Reported measurements

composition, source, melting point [°C]
Ir (ccp), lab-measured, 2443
Pd5As2 (congruent), lab-measured, 850
Pt, lab-measured, 1780
"CaAl2Si2O8 (orthorhombic, metastable form)", lab-measured, 1180
"CaMgSi2O6 (pyroxene, incongruent)", lab-measured, 1392
NaPuF4 (incongruent), lab-measured, 824
Na2SO4, lab-measured, 880
"H2 (solid, normal hydrogen)", lab-measured, -259.19
Be2SiO4, lab-measured, 1560
ZrV2O7 (incongruent), lab-measured, 750
Be3N2, lab-measured, 2200
BeNb8O21, lab-measured, 1365
Li2Nb8O21, lab-measured, 1250
Rh (rounded to nearest 100 °C), lab-measured, 2000
Al (EC grade aluminum), lab-measured, 660
"FeB (orthorhombic, congruent)", lab-measured, 1588
"FeB (Pnma, FeB type)", lab-measured, 1650
MoB2 (hexagonal), lab-measured, 2250
Fe(NO3)3(H2O)9, lab-measured, 47.2
"Ce3S4 (I-43d, Th3P4 type)", lab-measured, 2100
Hf (β (bcc)), lab-measured, 2231
Na2SO4(H2O)10 (incongruent), lab-measured, 32.6
U5Sn4, lab-measured, 1500
LiClO4(H2O)1 (congruent melting of hydrate), lab-measured, 149
As2O3 (β), lab-measured, 278
W2C (hexagonal densely packed), lab-measured, 2795
InI, lab-measured, 364.4
P4S3, lab-measured, 173
Na4P2O7, lab-measured, 972
Al2Te3 (hexagonal), lab-measured, 900
"UO2 (Fm-3m, fluorite)", lab-measured, 2840
Ti3S (incongruent (peritectic)), lab-measured, 1305